## LiNbO3 (trigonal 3m, r33)
Measured results
Pockels coefficient: 31 pm/V

## LiNbO3 (at 633 nm, r13, high frequency (clamped))
Measured results
Pockels coefficient: 8.6 pm/V

## GaAs (at 1500 nm, r41, unclamped)
Measured results
Pockels coefficient: -1.3 pm/V

## CdSe (at 3390 nm, hexagonal (6mm), r33)
Measured results
Pockels coefficient: 4.3 pm/V

## ZnSe (at 548 nm, r41, unclamped)
Measured results
Pockels coefficient: 2 pm/V

## CuCl (at 633 nm, cubic -43m, r41, clamped (high frequency))
Measured results
Pockels coefficient: 2.4 pm/V

## KNbO3 (at 633 nm, r51)
Measured results
Pockels coefficient: 105 pm/V

## LiNbO3 (at 633 nm, r51, clamped, at 100 MHz)
Measured results
Pockels coefficient: 28 pm/V